Reported measurements

Task: give the experimental result for Ni (for Ni, 748 to 923 K).
Answer: diffusion prefactor D0 1.9 cm²/s

Task: give the experimental result for Tl (polycrystal, α, for Ag, in the basal plane, 353 to 523 K).
Answer: diffusion prefactor D0 0.038 cm²/s

Task: give the experimental result for CaMgSi2O6 (diopside, for Sr, along b).
Answer: diffusion prefactor D0 120000 cm²/s

Task: give the experimental result for GaAs (for S).
Answer: diffusion prefactor D0 3700 cm²/s

Q: What diffusion prefactor D0 has been measured for Ti (Im-3m, bcc, commercial Ti, purity 99.2%, for Cr, 1253 to 1451 K)?
A: 0.005 cm²/s.

Q: What diffusion prefactor D0 has been measured for Ag0.7Zn0.3 (110Ag tracer, for Ag, 773 to 973 K)?
A: 0.29 cm²/s.

Task: give the experimental result for Cu2O (for O, 1073 to 1323 K).
Answer: diffusion prefactor D0 0.0065 cm²/s

Task: give the experimental result for Co0.299Ni0.701 (chemical interdiffusion, for Ni, 1153 to 1573 K).
Answer: diffusion prefactor D0 0.14 cm²/s

Q: What diffusion prefactor D0 has been measured for Ni0.5101Ga0.4899 (polycrystal, for Ni, 1083 to 1384 K)?
A: 0.11 cm²/s.

Q: What diffusion prefactor D0 has been measured for Mg2SiO4 (forsterite, Fe-Mg interdiffusion, high-temperature regime, for Fe, along a, 1398 to 1473 K)?
A: 0.13 cm²/s.

Q: What diffusion prefactor D0 has been measured for Tl (P63/mmc, hcp, for Ag, along a, 358 to 499 K)?
A: 0.038 cm²/s.

Task: give the experimental result for W (bcc, second term of two-exponential fit, for W, 1705 to 3409 K).
Answer: diffusion prefactor D0 46 cm²/s